Reported measurements

- LiNbO3 (at 633 nm, r22, clamped, absolute value, congruent, undoped, 298 K): Pockels coefficient (experimental) 3.9 pm/V
- KH2PO4 (at 546 nm, KDP, r63, unclamped): Pockels coefficient (experimental) 10.3 pm/V
- KH2PO4 (r14 = r25, unclamped, point group -42m): Pockels coefficient (experimental) -8.3 pm/V
- Sr0.75Ba0.25Nb2O6 (at 633 nm, 4mm, r13, unclamped): Pockels coefficient (experimental) 66 pm/V
- NH4H2PO4 (at 656 nm, r63, clamped): Pockels coefficient (experimental) -4.77 pm/V
- CdS (at 3390 nm, r13, unclamped): Pockels coefficient (experimental) 3.5 pm/V
- LiNbO3 (R3c, at 633 nm, lithium niobate type, effective rc = r33-(no/ne)^3 r13, clamped): Pockels coefficient (experimental) 21 pm/V
- ZnSe (at 548 nm, cubic, point group -43m, r41): Pockels coefficient (experimental) 2 pm/V
- LiNbO3 (rhombohedral, 3m, r51 = r42, clamped): Pockels coefficient (experimental) 28 pm/V
- LiNbO3 (at 633 nm, r33, low frequency, unclamped): Pockels coefficient (experimental) 30.9 pm/V
- LiNbO3 (at 633 nm, r13, unclamped, static field): Pockels coefficient (experimental) 10 pm/V
- InP (F-43m, at 1306 nm, zincblende, r41, clamped): Pockels coefficient (experimental) -1.59 pm/V
- LiNbO3 (trigonal (3m), r22, high frequency): Pockels coefficient (experimental) 3.4 pm/V
- GaAs (at 900 nm, cubic (-43m), r41): Pockels coefficient (experimental) 1.1 pm/V
- La3Ga5SiO14 (langasite, r41): Pockels coefficient (experimental) 1.8 pm/V
- LiIO3 (at 633 nm, r41): Pockels coefficient (experimental) 1.4 pm/V